Laboratory data

Experiment gives SiC (film, (000-1) face, epitaxial growth on (000-1) face, for B, 2573 K) a solid solubility of 2.5e+20 per cm³.